| composition | heat capacity [J/(mol K)], experimental |
|---|---|
| Au (pure, mean over range, 273 to 373 K) | 26 |
| Lu (corrected for impurities, 298.15 K) | 26.85 |
| Cd (mean over 0-100 C, 273 to 373 K) | 26.21 |
| SnBr4 (298 K) | 136.44 |
| MgCl2(H2O)2 (295 K) | 158.5 |
| NiO (α, 298.15 K) | 44.32 |
| Mo | 24.51 |
| Zn (commercial, 0.08% Pb; mean over range, 273 to 373 K) | 25.7 |